Experimental results

CaWO4 (tetragonal, X-ray density, 293 K) | experimental | density 6.12 g/cm³
TiB2 (hexagonal) | experimental | density 4.5 g/cm³
CuNiBiS3 (P212121, mückeite) | experimental | density 6.07 g/cm³
Sr3GaSb3 (theoretical density from unit cell) | experimental | density 4.92 g/cm³
Zn3(PO4)2(H2O)4 (alpha hopeite, specific gravity) | experimental | density 3.03 g/cm³
CaFeSi2O6 (hedenbergite) | experimental | density 3.56 g/cm³
Ir (fcc, 0 K) | experimental | density 22.65 g/cm³
Na2Mg3Si6O16(H2O)8 (loughlinite, natural fibrous mineral) | experimental | density 2.165 g/cm³
KOH (specific gravity) | experimental | density 2.1 g/cm³
S (α, yellow, rhombic, 293 K) | experimental | density 2.07 g/cm³
BaB6 (289 K) | experimental | density 4.36 g/cm³
Cu2Pb2(SeO4)(SeO3)(OH)4 (schmiederite, calculated from X-ray cell) | experimental | density 5.62 g/cm³
Ca5MgB24O42(H2O)30 (wardsmithite) | experimental | density 1.88 g/cm³
AlAs (F-43m, cubic) | experimental | density 3.731 g/cm³
Yb (fcc) | experimental | density 6.972 g/cm³
Na2H2P2O7(H2O)6 (monoclinic) | experimental | density 1.85 g/cm³
AuSn4 (η, PtSn4 type) | experimental | density 9.2 g/cm³
CaBi(CO3)OF (P4/nmm, kettnerite) | experimental | density 5.8 g/cm³
BaCO3 (witherite, approximate) | experimental | density 4.3 g/cm³
Ca2Fe5Si8O22(OH)2 (ferrotremolite) | experimental | density 3.434 g/cm³
Ge (diamond type) | experimental | density 5.35 g/cm³
Mn3(PO4)2(H2O)4 (P21/c, metaswitzerite, calculated from X-ray cell) | experimental | density 2.96 g/cm³
Sn (specific gravity relative to water) | experimental | density 7.3 g/cm³
WO2Cl2 (orthorhombic, 298 K) | experimental | density 4.67 g/cm³
FeOOH (δ', feroxyhyte) | experimental | density 4.2 g/cm³
C (Fd-3m, diamond, natural, average of 35 diamonds, 298 K) | experimental | density 3.5152 g/cm³
BeAlSiO4(OH) (euclase, specific gravity) | experimental | density 3.1 g/cm³
CdAl2Te4 (I-4) | experimental | density 5.1 g/cm³
C (graphite, 293 K) | experimental | density 2.255 g/cm³
Ir (293 K) | experimental | density 22.41 g/cm³
Mn2SiO4 (tephroite) | experimental | density 4.043 g/cm³
VN (Fm-3m, rock-salt (B1), theoretical density from lattice constant) | experimental | density 6.13 g/cm³